According to lab measurements, CdTe (F-43m, zincblende) has a heat of fusion of 44 kJ/mol.
According to lab measurements, HgCl2 (Pnma) has a heat of fusion of 19 kJ/mol.